Q: What melting point has been measured for SmI3?
A: 850 °C.